Q: What core-level binding energy has been measured for As20Sb20S60 (amorphous, film, 4d, after 532 nm laser illumination, C 1s at 284.6 eV, for Sb)?
A: 33.55 eV.

Task: give the experimental result for K2HAsO4 (2p3/2, charging-corrected, relative to vacuum, for K).
Answer: core-level binding energy 297.8 eV

Q: What core-level binding energy has been measured for NiO (Fm-3m, rock salt, 2p3/2, for Ni)?
A: 854.6 eV.

Task: give the experimental result for Ca5(PO4)3(OH) (film, hydroxyapatite, 2p, main component, C 1s at 284.6 eV, for P).
Answer: core-level binding energy 133.4 eV

Task: give the experimental result for Sb2O3 (1s, for O).
Answer: core-level binding energy 529.8 eV

Task: give the experimental result for Al (2p, metal under native oxide, for Al).
Answer: core-level binding energy 72.7 eV

Q: What core-level binding energy has been measured for TiN (1s, C 1s at 284.6 eV, for N)?
A: 397.3 eV.

Q: What core-level binding energy has been measured for CaCO3 (powder, calcite, 1s, iron-stained marble, C 1s at 285.0 eV, for O)?
A: 532.1 eV.